compound & method & electron mobility [cm²/(V s)] \\
\hline
Ge (pure, lattice-scattering limited, approximate value, 300 K) & experiment & 3800 \\
Zn0.05Cd0.95S (P63mc, wurtzite, approximate value, Hall, 298 K) & experiment & 290 \\
Na (metal, from conductivity times Hall coefficient, Hall) & experiment & 53 \\
BaSnO3 (5e+17 carriers per cm³, undoped, melt-grown, as-grown, Hall, 298 K) & experiment & 50 \\
Ge (intrinsic, nominal value, 298 K) & experiment & 3900 \\
Si (Fd-3m, diamond, high-purity, 300 K) & experiment & 1350 \\
Cd3As2 (2.3e+17 carriers per cm³, n-type, annealed in arsenic vapour, Hall, 300 K) & experiment & 26000 \\
ZnO (6e+16 carriers per cm³, undoped, n-type, typical, Hall, 298 K) & experiment & 200 \\
Si (donor density about 1e16 cm-3) & experiment & 1200 \\
ZnO (undoped, pressurized melt grown, ND-NA 9e16 cm-3, Hall) & experiment & 200 \\
Ge0.07GaN (P63mc, film, 5.5e+19 carriers per cm³, wurtzite, n-type, polycrystalline, sputtered at 150 W, nominal composition, Hall) & experiment & 4 \\
GaP (F-43m, zincblende, donor density about 1e17 cm-3, 300 K) & experiment & 160 \\
ZnS & experiment & 102 \\
In2O3 (film, 1.9e+21 carriers per cm³, Sn-doped, 5.7 wt% SnO2, epitaxial (001) film on YSZ, Hall, 298 K) & experiment & 42 \\
CdS (film, n-type, approximate, CVD epitaxial film on GaAs(111)) & experiment & 200 \\
GaN (P63mc, wurtzite, 300 K) & experiment & 1400 \\